HCN | measured | melting point -13 °C